Laboratory data

NaAlSi3O8 (albite, 2p, for Si) by measurement -> core-level binding energy 102.63 eV
Sc (L3 (2p3/2), relative to Fermi level, for Sc) by measurement -> core-level binding energy 398.4 eV
Sc (L1, for Sc) by measurement -> core-level binding energy 500 eV
K2PtCl4 (4f7/2, for Pt) by measurement -> core-level binding energy 73.2 eV
Co(OH)2 (2p3/2, for Co) by measurement -> core-level binding energy 781 eV
Cu1.75S (film, orthorhombic anilite, 2p3/2, for Cu) by measurement -> core-level binding energy 932.4 eV
ZnO (2p3/2, referenced to adventitious C 1s at 284.9 eV, for Zn) by measurement -> core-level binding energy 1022 eV
Se (3s1/2, for Se) by measurement -> core-level binding energy 232 eV
Na2SiO3 (amorphous, Si 2p, glass, for Si) by measurement -> core-level binding energy 102.1 eV
Sm (O1, for Sm) by measurement -> core-level binding energy 39 eV
Sc (L1 (2s), for Sc) by measurement -> core-level binding energy 500.4 eV
Fe (2p3/2, metallic state, for Fe) by measurement -> core-level binding energy 707 eV